composition & method & density [g/cm³] \\
\hline
CuTeO3(H2O) (Pmma, graemite) & experiment & 4.13 \\
Hf (298 K) & experiment & 13.06 \\